composition	melting point (measured) [°C]
Al6Si2O13 (mullite)	1830
Rb3AlF6	980
FeS2 (pyrite, incongruent, to pyrrhotite and sulfur melt)	742
Zn	419.4
Ag0.798Pd0.202	1070
Li2W2O7	745
Ni3Al (Pm-3m, L1_2)	1390
SiHBr3	-73
SnH4	-150
KF	855
SO3 (β)	31.5
Ce2S3	1890